Laboratory data

| formula | cohesive energy [kJ/mol], measured |
|---|---|
| Sc (standard enthalpy of atomisation, 298 K) | 378 |
| Se (enthalpy of atomisation at 298 K, from standard state, 298 K) | 227.2 |
| Ru (enthalpy of atomization) | 652 |
| V (standard atomisation enthalpy at 298 K, 298.15 K) | 502 |
| Ni (sublimation enthalpy at 25 C, 298 K) | 425 |
| Sn (grey, sublimation enthalpy to atomic gas at 298 K, 298 K) | 303 |
| K (enthalpy of atomisation) | 89.24 |
| Au (enthalpy of atomisation at 298.15 K, 298 K) | 368 |